Reported measurements

In the laboratory, CeFe4P12 (1.4e+19 carriers per cm³, filled skutterudite, 298 K) shows a hole mobility of 24.9 cm²/(V s).
According to lab measurements, Cu2O (film, 3e+15 carriers per cm³, as-grown polycrystalline film on quartz, Hall, 298 K) has a hole mobility of 10 cm²/(V s).
According to lab measurements, AlN (average over anisotropy, Hall, 300 K) has a hole mobility of 14 cm²/(V s).
According to lab measurements, C (Fd-3m, film, 1e+17 carriers per cm³, diamond, boron-doped, homoepitaxial CVD film, Hall) has a hole mobility of 7.8 cm²/(V s).
In the laboratory, Cu2O (film, undoped, sputtered on quartz, annealed at 900 C, Hall) shows a hole mobility of 50 cm²/(V s).
In the laboratory, Ba7.97Ga15.95Sn30.05 (I-43m, 1.4e+20 carriers per cm³, type-VIII clathrate, p-type, Hall, 300 K) shows a hole mobility of 6.28 cm²/(V s).
In the laboratory, Ge2Sb2Te5 (3e+20 carriers per cm³, hexagonal, approximate, p-type bulk, Hall, 298 K) shows a hole mobility of 50 cm²/(V s).
In the laboratory, Cu2S (β, hexagonal chalcocite, 473 K) shows a hole mobility of 0.43 cm²/(V s).
In the laboratory, YB66 (Hall, 300 K) shows a hole mobility of 10 cm²/(V s).
According to lab measurements, SiC (P63mc, film, 1e+17 carriers per cm³, 4H, p-type, Al-doped epilayer) has a hole mobility of 99 cm²/(V s).
According to lab measurements, GaP (low-field) has a hole mobility of 100 cm²/(V s).
According to lab measurements, InSb (Hall, 140 K) has a hole mobility of 2400 cm²/(V s).